In the laboratory, Ba0.6K0.4BiO3 (oxygen-deficient) shows a superconducting temperature of 25 K.
In the laboratory, Mo48Ru32B20 (amorphous, liquid quenched) shows a superconducting temperature of 6.05 K.